Experimental results

formula	band gap (measured) [eV]
SnTe (Fm-3m, rock-salt, direct, 4 K)	0.26